- TiO2 (P42/mnm, rutile, synthetic, specific gravity): density (measured) 4.25 g/cm³
- FeAsS (arsenopyrite, specific gravity of mineral): density (measured) 6.07 g/cm³
- PbCO3 (cerussite, given as specific gravity): density (measured) 6.55 g/cm³
- K2O (Fm-3m, fluorite): density (measured) 2.33 g/cm³
- Pb4(SO4)(CO3)2(OH)2 (P21/c, leadhillite, calculated from X-ray cell): density (measured) 6.57 g/cm³
- Al2O3 (ceramic, 99.5% alumina): density (measured) 3.9 g/cm³
- NaAl3(PO4)2(OH)4 (brazilianite): density (measured) 2.99 g/cm³
- P3N3Br6 (cyclic trimer): density (measured) 3.182 g/cm³
- Lu2O3 (Ia-3, cubic): density (measured) 9.42 g/cm³
- Na4Mn4Ti5O18 (Pbam, orthorhombic): density (measured) 3.91 g/cm³
- Ta6I14: density (measured) 6.85 g/cm³
- HfC (face-centered cubic, theoretical (X-ray) density): density (measured) 12.7 g/cm³
- Cs8(UO2)4(WO4)4(WO5)2 (P21/c, monoclinic, directly measured density): density (measured) 6.079 g/cm³
- K3Na(UO2)(CO3)3(H2O) (P-62c, grimselite, from X-ray cell): density (measured) 3.27 g/cm³
- Rh5Ge3 (Pbam, orthorhombic): density (measured) 11.6 g/cm³
- Y3Ga5O12: density (measured) 5.79 g/cm³
- Se (P3121, hexagonal): density (measured) 4.79 g/cm³
- AlP (F-43m, zincblende): density (measured) 2.38 g/cm³
- HgS (cinnabar, particle specific gravity): density (measured) 8.1 g/cm³
- CaHAsO4(H2O)2 (pharmacolite, measured specific gravity): density (measured) 2.725 g/cm³
- ZrSiO4 (zircon, high zircon, not metamict): density (measured) 4.69 g/cm³
- Si3N4 (298 K): density (measured) 3.18 g/cm³
- HfI4 (Pa-3, cubic, approximate): density (measured) 5.5 g/cm³
- ZrSiO4 (I41/amd, zircon, natural mineral pebble): density (measured) 4.695 g/cm³